Values from experiment

[experimental] MnS (α): density = 4 g/cm³